Reported measurements

Experiments find that Al (Fm-3m, fcc, for Al, 573 to 923 K) has a diffusion prefactor D0 of 2.2 cm²/s. Experiment gives Sb (for Sb, along c) a diffusion prefactor D0 of 56 cm²/s.